EuRu4Sb12 is metallic, so its bandgap is 0 eV.

With a bandgap of 0.9 eV, RuSe2 is a semiconductor.

What is the bandgap of RuS2? It is 1.3 eV.

RuTe2 is a narrow-gap material whose bandgap is 0.25 eV.